{"formula": "Ag (at 650 nm, native silver)", "source": "experimental", "reflectance [%]": 94.8}